When Si (Fd-3m, (111) face, diamond structure) is measured, the Poisson's ratio is 0.26.
Researchers measured Gd (derived from other measured elastic data) and found that its Poisson's ratio is 0.26.
When Cu (polycrystal, 293 K) is measured, the Poisson's ratio is 0.35.
Researchers measured TiC (ceramic, 96% dense) and found that its Poisson's ratio is 0.22.
When TiN (film, typical coating value) is measured, the Poisson's ratio is 0.25.
Researchers measured AlN (ceramic, hot pressed, 1% porosity) and found that its Poisson's ratio is 0.24.
Researchers measured Mg (P63/mmc, hcp, 298 K) and found that its Poisson's ratio is 0.33.
When KBr0.385I0.615 (Fm-3m, rock salt, Hill average of single-crystal constants, 300 K) is measured, the Poisson's ratio is 0.28.
When Y3Al5O12 is measured, the Poisson's ratio is 0.25.
Researchers measured ZrSiO4 (I41/amd, zircon, Hill average from single-crystal elastic constants, 298 K) and found that its Poisson's ratio is 0.29.
When CaCO3 (R-3c, calcite) is measured, the Poisson's ratio is 0.31.
When MgO (Fm-3m, rock salt, Hill average from single-crystal constants, 298 K) is measured, the Poisson's ratio is 0.18.